Measured properties

When Li2SO4(H2O) (monoclinic) is measured, the piezoelectric coefficient d14 is 0.8 pC/N.
When CsH2AsO4 is measured, the piezoelectric coefficient d14 is 5.6 pC/N.
When CdTe (F-43m, zincblende) is measured, the piezoelectric coefficient d14 is 1.7 pC/N.
When NaBrO3 is measured, the piezoelectric coefficient d14 is -2.4 pC/N.
When ZnS (F-43m, zincblende) is measured, the piezoelectric coefficient d14 is -3.2 pC/N.
Researchers measured Bi12GeO20 and found that its piezoelectric coefficient d14 is 38 pC/N.
When KH2AsO4 (tetragonal) is measured, the piezoelectric coefficient d14 is 17 pC/N.